compound	density (experimental) [g/cm³]
Pt0.826Rh0.174 (nominal Pt-10 wt% Rh, 293 K)	20
Mn3La2(NO3)12(H2O)24 (R-3, 273 K)	2.1
PbS (galena)	7.6
FeCl3C13.6 (stage 2 graphite intercalation compound, from HOPG)	2.4
S (Fddd, orthorhombic, S8 rings, 298 K)	2.1
CoSO4(H2O)1 (298 K)	3.1
SiO2 (amorphous, fused silica)	2.2
UO2 (Fm-3m, fluorite, X-ray density from lattice parameter, 293 K)	11
RbI (180 K)	3.6
Cl2 (solid)	2
Ba3(PO4)2	5.2
LuN (cubic, 298 K)	12
CaF2 (fluorite, from specific gravity)	3.2
NaH (Fm-3m, halite type)	1.4
MgSiO3 (enstatite (orthorhombic), theoretical density from lattice constants)	3.2
SbTa0.61Nb0.39O4 (stibiotantalite, natural crystal, composition from analysis)	6.8
K2S (287 K)	1.8
(NH4)2PdS11(H2O)2 (P4/mnc, directly measured density)	2.1
Ni (commercial-purity type A nickel, before irradiation)	8.9
S (S6 (cyclic S6 allotrope))	2.2
Er2(SO4)3(H2O)8	3.2
Ca5(PO4)3(OH) (hexagonal)	3.2
SrHAsO4(H2O) (orthorhombic, 288 K)	3.6
NaH2PO4(H2O)2	1.9
ICl3 (233 K)	3.2
Mn23C6 (Fm-3m, Cr23C6 type)	7.5
Ga (298 K)	5.9
SiO2 (amorphous, 298 K)	2.2
ZnAl2O4 (Fd-3m, gahnite, spinel, 299 K)	4.6
Se (amorphous, red amorphous)	4.3
Ag0.9Cd0.1	10
Cu (cubic, 298 K)	8.9